Reported measurements

- TeO2 (paratellurite): piezoelectric coefficient d14 (experimental) 8.13 pC/N
- GaSb: piezoelectric coefficient d14 (experimental) 2.9 pC/N
- Li2SO4(H2O) (left crystal, Y parallel b, Z parallel c): piezoelectric coefficient d14 (experimental) 3.87 pC/N
- SiO2 (α-quartz, right-handed quartz): piezoelectric coefficient d14 (experimental) -0.67 pC/N
- KH2PO4 (tetragonal, 298 K): piezoelectric coefficient d14 (experimental) 1.4 pC/N
- InP (F-43m, zincblende, Fe-doped, 300 K): piezoelectric coefficient d14 (experimental) -1.8 pC/N
- La3Ga5SiO14 (langasite): piezoelectric coefficient d14 (experimental) 5.3 pC/N
- GaPO4 (alpha-quartz type, IEEE 176-1987 signs, right-handed crystal, 293 K): piezoelectric coefficient d14 (experimental) 1.9 pC/N
- CdTe: piezoelectric coefficient d14 (experimental) 1.68 pC/N
- Te: piezoelectric coefficient d14 (experimental) 50 pC/N
- Bi12SiO20 (I23, sillenite): piezoelectric coefficient d14 (experimental) 40.5 pC/N
- RbH2PO4: piezoelectric coefficient d14 (experimental) 4 pC/N
- NiSO4(H2O)6: piezoelectric coefficient d14 (experimental) -5.3 pC/N
- Bi12GeO20 (I23, sillenite): piezoelectric coefficient d14 (experimental) 33.9 pC/N
- KH2PO4 (measured with d36 = +21): piezoelectric coefficient d14 (experimental) 1.3 pC/N
- SiO2 (α-quartz): piezoelectric coefficient d14 (experimental) 0.67 pC/N
- NaClO3: piezoelectric coefficient d14 (experimental) 2.03 pC/N
- Li2SO4(H2O): piezoelectric coefficient d14 (experimental) 0.8 pC/N
- SiO2 (β-quartz, 898 K): piezoelectric coefficient d14 (experimental) 1.82 pC/N
- SiO2 (quartz): piezoelectric coefficient d14 (experimental) 0.73 pC/N
- NH4H2AsO4: piezoelectric coefficient d14 (experimental) 41 pC/N
- SiO2 (quartz, left-handed): piezoelectric coefficient d14 (experimental) -0.727 pC/N
- MgSO4(H2O)7: piezoelectric coefficient d14 (experimental) -2.1 pC/N
- GaSb (F-43m, zincblende): piezoelectric coefficient d14 (experimental) -2.9 pC/N